{"formula": "LiGaO2", "source": "experimental", "piezoelectric coefficient d24 [pC/N]": -6}
{"formula": "Ca3(VO4)2 (R3c, II, trigonal)", "source": "experimental", "piezoelectric coefficient d24 [pC/N]": 1.6}
{"formula": "Ba2NaNb5O15 (orthorhombic, 296 K)", "source": "experimental", "piezoelectric coefficient d24 [pC/N]": 52}
{"formula": "BaTiO3", "source": "experimental", "piezoelectric coefficient d24 [pC/N]": 246}